formula, source, defect level below the conduction band [eV]
Si (for divacancy), experimental, 0.41
"Si (donor, substitutional site, for S)", experimental, 0.29
"GaN (film, n-type, dislocation-related, for threading dislocation)", experimental, 1.3
"GaAs (film, apparent thermal activation energy, electron trap, undoped MOCVD layer, for EL2 (As antisite complex))", experimental, 0.8
"Si (labelled D (electron trap), implanted impurity, for Ta)", experimental, 0.29
"C (Fd-3m, film, diamond, donor, for P)", experimental, 0.54
"CdTe (shallower trap level in Cl-doped high-resistivity material, for Cl)", experimental, 0.027
"SiC (4H, EH7 centre, (0/+) transition, donor, for C vacancy)", experimental, 1.55
"Si (first acceptor, (-/0), for divacancy)", experimental, 0.39
"Si (A-centre, for oxygen-vacancy complex)", experimental, 0.169
"Ge (double donor, +/++ level E(1,0), configuration A, for oxygen-related thermal donor TD-1)", experimental, 0.04
"Si (donor level, substitutional, for Pt)", experimental, 0.85
"SiC (4H, acceptor, Z1- level of Z1/2, activation energy, tentative assignment, for C vacancy)", experimental, 0.68
GaN (for Ga vacancy), experimental, 0.62
"GaN (film, donor, p-type MBE, fast neutron irradiated, proposed identity, for Ga interstitial)", experimental, 0.8
"GaN (carbon-related, for C)", experimental, 3.28
"Si (degeneracy factor 2, for Cr)", experimental, 0.23
Si (for Fe-Pd pair), experimental, 0.32
"Si (ion-implanted impurity, for Ta)", experimental, 0.43
"GaP (isoelectronic trap (acceptor-like), N on P site, for N)", experimental, 0.01
"Si (donor, neutral S, for S)", experimental, 0.109
"Si (proton-irradiated n-type, for Cs-Sii-Cs complex (substitutional carbon and Si interstitial))", experimental, 0.12
"Si (acceptor (-/0), for B interstitial)", experimental, 0.37
"SiC (4H, acceptor, Z2- level of Z1/2, activation energy, tentative assignment, for C vacancy)", experimental, 0.66
"Si (deep level, electron-irradiated B-doped CZ Si, for interstitial B-interstitial O complex (BiOi))", experimental, 0.23
"GaP (acceptor, one of two levels, for Cr)", experimental, 1.2
"Si (double donor, neutral charge state (0/+), isolated substitutional, for Te)", experimental, 0.2
Si (for Ti), experimental, 0.26
"KCl (thermal ionization energy, for F' center (Cl vacancy with two electrons))", experimental, 0.53
"GaN (acceptor, Mn3+/2+ level, lattice relaxation included, corrected for Burstein-Moss shift, for Mn)", experimental, 1.7
"Si (donor, for P)", experimental, 0.0453
"Si (level E202, slow-diffusing, for Hf)", experimental, 0.4